Laboratory data

Experiment gives Cu (Fm-3m, fcc, 293 K) a density of 8.93 g/cm³.